Reported measurements

[measured] BaTiO3 (1/s11 at constant electric field, along a): Young's modulus = 124 GPa
[measured] Fe (Im-3m, α, bcc, along [100]): Young's modulus = 132 GPa
[measured] Mg (annealed, 293 K): Young's modulus = 44 GPa
[measured] SiO2 (amorphous, film, wet thermal oxide, 425 nm thick): Young's modulus = 57 GPa
[measured] Si (z axis, normal to wafer layer, along z): Young's modulus = 130 GPa
[measured] Si (along [111], 300 K): Young's modulus = 187.5 GPa
[measured] Zr0.9Y0.2O2.1 (cubic, yttria-stabilized zirconia, 10 mol% Y2O3, at kHz frequency, along [111], 300 K): Young's modulus = 156 GPa
[measured] Ti0.73V0.27 (bcc): Young's modulus = 97 GPa
[measured] Al2O3 (density 3990 kg/m3, read from graph, 298 K): Young's modulus = 403.9 GPa
[measured] Pu (293 K): Young's modulus = 98.6 GPa
[measured] NiAl (293 K): Young's modulus = 184 GPa
[measured] Pt (fcc): Young's modulus = 158.2 GPa
[measured] TiN: Young's modulus = 420 GPa
[measured] Mg (polycrystal, extruded from cast billet, longitudinal, 298 K): Young's modulus = 45 GPa
[measured] Al2O3 (ceramic, 99% alumina, 298 K): Young's modulus = 400 GPa
[measured] TaSi2 (293 K): Young's modulus = 337 GPa